Measured properties

## CdTe (300 K)
Lab-measured results
electron mobility: 1100 cm²/(V s)

## PbTe (6e+17 carriers per cm³, n-type, Hall, 4.2 K)
Lab-measured results
electron mobility: 4000000 cm²/(V s)

## Bi12SiO20 (intrinsic band mobility, 190 K)
Lab-measured results
electron mobility: 9 cm²/(V s)

## Ga0.47In0.53As (film, 1.2e+16 carriers per cm³, undoped n-type epitaxial layer on InP, nearly lattice matched, Hall, 77 K)
Lab-measured results
electron mobility: 17600 cm²/(V s)

## ZnO (film, 7.9e+20 carriers per cm³, F and Ga co-doped, 2 and 3 wt.% in source pellet, deposited at 350 C, Hall)
Lab-measured results
electron mobility: 37.6 cm²/(V s)

## GaSe (in the basal plane)
Lab-measured results
electron mobility: 300 cm²/(V s)

## InSb (Hall, 300 K)
Lab-measured results
electron mobility: 67000 cm²/(V s)

## GaAs (film, 1e+17 carriers per cm³, S-doped n-type epitaxial layer)
Lab-measured results
electron mobility: 6000 cm²/(V s)

## CdGeP2 (1e+12 carriers per cm³, 298 K)
Lab-measured results
electron mobility: 300 cm²/(V s)

## InP (film, 5.1e+14 carriers per cm³, n-type, undoped epitaxial layer, Hall, 77 K)
Lab-measured results
electron mobility: 77300 cm²/(V s)

## In2O3 (film, 2.2e+20 carriers per cm³, Zr-doped, 2.4 at.% Zr)
Lab-measured results
electron mobility: 76 cm²/(V s)

## InP (450 K)
Lab-measured results
electron mobility: 3000 cm²/(V s)